Values from experiment

formula, source, unit cell
"U2OsC2 (I4/mmm, filled MoSi2 type)", lab-measured, "a = 3.46 Å, c = 12.58 Å"
"PbHo2S4 (orthorhombic, CaFe2O4 type)", lab-measured, "a = 11.89 Å, b = 14.25 Å, c = 4.01 Å"
Mg2NiH4 (monoclinic), lab-measured, "a = 14.367 Å, b = 6.407 Å, c = 6.494 Å"
"PdTe2 (P-3m1, Cd(OH)2 (C6) type)", lab-measured, a = 4.028 Å
"P4S3 (powder, orthorhombic, axis setting with a < b)", lab-measured, "a = 9.66 Å, b = 10.597 Å"
"Cu3Au (Fm-3m, powder, disordered fcc, chemically disordered, quenched)", lab-measured, a = 3.759 Å
"I (orthorhombic, 298 K)", lab-measured, "a = 7.25 Å, b = 9.77 Å, c = 4.77 Å"
"UGaIr (P-62m, Fe2P type)", lab-measured, a = 7.033 Å
CsBiGeS4 (monoclinic), lab-measured, "a = 6.547 Å, b = 6.928 Å, c = 18.887 Å"
"PtTe (PtTe type, monoclinic)", lab-measured, "a = 6.865 Å, b = 3.962 Å, c = 7.044 Å"
"TlReO4 (pseudo-scheelite (orthorhombic), below 123 C)", lab-measured, "a = 5.623 Å, b = 5.791 Å, c = 13.295 Å"
U6O17(H2O)10 (ianthinite), lab-measured, "a = 11.52 Å, b = 7.15 Å, c = 30.3 Å"
"Sm2O2SO4 (powder, orthorhombic)", lab-measured, b = 4.088 Å
Sr2SnS5 (monoclinic), lab-measured, "a = 15.917 Å, b = 11.547 Å, c = 4.13 Å"
"Mg3Si4O10(OH)2 (talc, triclinic cell)", lab-measured, "a = 5.29 Å, b = 9.173 Å, c = 9.46 Å"
"Cd6Ca (Im-3, 1/1 approximant, Tsai-type)", lab-measured, a = 15.702 Å